Measured properties

composition & method & elastic constant C12 [GPa] \\
\hline
Mg2SiO4 (γ, ringwoodite, spinel, 298 K) & experiment & 112 \\
LiNbO3 (trigonal, constant electric field) & experiment & 53 \\
PbSe (cubic, 195.8 K) & experiment & 19.8 \\
Au (Fm-3m, A1, adiabatic, 298 K) & experiment & 162.8 \\
In (tetragonal, adiabatic, 300 K) & experiment & 40.06 \\
LiI (Fm-3m, NaCl type, 295 K) & experiment & 14.21 \\
GaSb (300 K) & experiment & 40.23 \\
MgO (Fm-3m, periclase, 573 K) & experiment & 93.4 \\
MnO (Fm-3m, rocksalt, 296 K) & experiment & 109.9 \\
SiO2 (α-quartz, isothermal, constant electric field, 298 K) & experiment & 6.72 \\
K (295 K) & experiment & 3.14 \\
BaTiO3 (tetragonal, 296 K) & experiment & 108 \\
RbF (Fm-3m, NaCl type, adiabatic, 300 K) & experiment & 14.49 \\
K (low reliability, 298 K) & experiment & 3.15 \\
Au (cubic, 298 K) & experiment & 157 \\
CoO (298 K) & experiment & 145 \\
LiNbO3 (trigonal 3m, 298 K) & experiment & 57.3 \\
W (80 K) & experiment & 204.96 \\
Pb (cubic, 298 K) & experiment & 41.4 \\
RbCl (222 K) & experiment & 5.94 \\
Ni3Al (γ') & experiment & 148 \\
Hg (trigonal, 83 K) & experiment & 28.9 \\
CdF2 (Fm-3m, fluorite, 295 K) & experiment & 66.2 \\
CdTe (F-43m, zincblende, 298 K) & experiment & 36.81 \\
UAl2 (cubic, 298 K) & experiment & 39.2 \\
InN (298 K) & experiment & 104 \\
ZrSiO4 (I41/amd, zircon, nonmetamict) & experiment & 70.3 \\
ZnS (hexagonal) & experiment & 58.5 \\
Fe (Im-3m, bcc, 300 K) & experiment & 134.1 \\
Al63.5Cu24.5Fe12 (icosahedral quasicrystal, 298 K) & experiment & 100 \\
Ni & experiment & 147 \\
Ni (Fm-3m, fcc) & experiment & 147 \\